Measured properties

Researchers measured ZrB2 (P6/mmm, AlB2 type (C32)) and found that its melting point is 3250 °C.

When As2O3 (monoclinic, approximate) is measured, the melting point is 315 °C.

Researchers measured CaF2 and found that its melting point is 1432 °C.

Researchers measured VC0.97 and found that its melting point is 2648 °C.

Researchers measured Pu (ε) and found that its melting point is 635 °C.

When MoSi2 (tetragonal) is measured, the melting point is 1980 °C.

When NbC (fcc) is measured, the melting point is 3500 °C.

When Re (approximate value) is measured, the melting point is 3200 °C.

Researchers measured Ir (fcc) and found that its melting point is 2448 °C.

Researchers measured TaC0.98 and found that its melting point is 3983 °C.

Researchers measured Sc2O3 and found that its melting point is 2430 °C.

Researchers measured BiCl3 and found that its melting point is 232 °C.

Researchers measured Nb5Si3 (I4/mcm, β, W5Si3 type, congruent) and found that its melting point is 2520 °C.

When Sb2S3 (Pnma, stibnite) is measured, the melting point is 556 °C.

Researchers measured NdB6 (cubic) and found that its melting point is 2610 °C.

Researchers measured Sb (α) and found that its melting point is 630.7 °C.

Researchers measured CsI3 (orthorhombic) and found that its melting point is 207.5 °C.

Researchers measured AgNO3 and found that its melting point is 208.6 °C.

When Al2O3 (approximate) is measured, the melting point is 2070 °C.

Researchers measured RbZr2F9 and found that its melting point is 575 °C.

Researchers measured ScCl3 and found that its melting point is 960 °C.

When H4P2O6 is measured, the melting point is 70 °C.

When RbI (Fm-3m, NaCl structure) is measured, the melting point is 647 °C.

Researchers measured Cu0.690Al0.267Ni0.032Ti0.011 and found that its melting point is 1045 °C.